Experimental results

TaN (film, fcc) | experimental | melting point 3090 °C
ZrF4 | experimental | melting point 932 °C
Fe3Si7 (congruent) | experimental | melting point 1220 °C
Na2Ge4O9 | experimental | melting point 1052 °C
W (Im-3m, bcc) | experimental | melting point 3410 °C
RbI (Fm-3m, NaCl type) | experimental | melting point 641 °C
Cu19As8 (koutekite, incongruent) | experimental | melting point 709 °C
Sr | experimental | melting point 777 °C
Ac (uncertainty 50 C) | experimental | melting point 1050 °C
K2Co(SO4)2 (incongruent) | experimental | melting point 590 °C
BiI3 | experimental | melting point 408.6 °C
Zn (thermodynamic scale) | experimental | melting point 419.4 °C
Li2SiO3 | experimental | melting point 1201 °C
V3B2 (tetragonal, approximate) | experimental | melting point 1900 °C
La2O2S (hexagonal, in inert atmosphere) | experimental | melting point 2070 °C
Ag0.949Pd0.051 (melting point or solidus) | experimental | melting point 965 °C
PuBe13 | experimental | melting point 1700 °C
Ce (bcc) | experimental | melting point 798 °C
Al4SiO7 (mullite, incongruent, 77.2 wt% Al2O3) | experimental | melting point 1890 °C
P (white form, inferred from melting point) | experimental | melting point 44.2 °C
Na2Si2O5 (congruent) | experimental | melting point 874 °C
HgCl2 | experimental | melting point 290 °C
Na5B2P3O13 (congruent) | experimental | melting point 747 °C
NaSn13Pb5SbTe20 (polycrystal, cubic) | experimental | melting point 838 °C
Ta2O5 (α) | experimental | melting point 1872 °C
Nd1.25Ba1.75Cu3O7 (incongruent (peritectic), DTA peak, in 0.1% O2 + Ar, oxygen content 7-delta) | experimental | melting point 1047 °C
Al (freezing point) | experimental | melting point 660.1 °C
CsBeF3 (α) | experimental | melting point 475 °C
Th | experimental | melting point 1727 °C
Pu0.9Al0.1 (δ, fcc, Pu-1.25 wt% Al alloy) | experimental | melting point 801 °C
Os (hexagonal close packed) | experimental | melting point 3045 °C
Pr6O11 | experimental | melting point 2050 °C